Values from experiment

formula	density (experimental) [g/cm³]
Ba0.985La0.01TiO3 (powder, tetragonal, X-ray density)	6.001
Cr (electrodeposited at 85 C, annealed at 1200 C)	7.2
Pb4FeSb6S14 (P21/c, jamesonite)	5.7
Na3Pb2(SO4)3Cl (hexagonal, calculated from X-ray cell, 873 K)	4.299
MoO3 (298 K)	4.7
Al4Cu9	6.85
KClO3 (specific gravity relative to water)	2.35
ZrC	6.56
W (from specific gravity)	19.3
Bi2Se3 (293 K)	7.7
ZnS (grade ZnS(m))	4.09
PbCuAsO4(OH) (duftite)	6.4
Mn23.1Pd53.9P23 (amorphous)	8.8
Cu (specific gravity of solid metal)	8.95
CdAl2Te4 (defect chalcopyrite, structure assignment uncertain)	5.1
CsAl(SO4)2(H2O)12 (cubic alum)	2.0215
FeAsS (P21/c, arsenopyrite, from unit cell)	6.189
ThGeS (powder, tetragonal, directly measured density)	8.32
SbBr3 (orthorhombic, 298 K)	4.35
BiTe (P-3m1, tsumoite, measured specific gravity)	8.16
NaAlSiO4 (carnegieite, triclinic)	2.51
Ba(UO2)2(PO4)2(H2O)10 (uranocircite)	3.46
Cr2Si2Te6 (hexagonal, calculated from X-ray cell)	5.621
Be3Al2Si6O18 (beryl, natural aquamarine)	2.69
Zn2Cu(AsO4)2 (P-1, stranskiite)	5.23
LaOBr (P4/nmm, PbFCl type, X-ray density from lattice constants)	6.11
GaAs (cubic)	5.3
Ca3Fe2(SiO4)3 (andradite)	3.9
PbAgSb3S6 (measured, natural mineral)	5.35
Ga (C2/c, β, at the melting point, 256.85 K)	6.22
ZrN0.77 (Fm-3m, polycrystal, NaCl type)	7.127
(NH4)2HPO4 (288 to 298 K)	1.62